{"formula": "Cr (approximate)", "source": "measured", "Néel temperature [K]": 310}
{"formula": "VO1.147", "source": "measured", "Néel temperature [K]": 4.6}
{"formula": "NdCo2B2C", "source": "measured", "Néel temperature [K]": 3}
{"formula": "Eu0.8La0.2Al2", "source": "measured", "Néel temperature [K]": 14}